## TlIO3 (at 1064 nm, d15, relative to LiIO3 d33)
Measured results
second-harmonic coefficient: 3.49 pm/V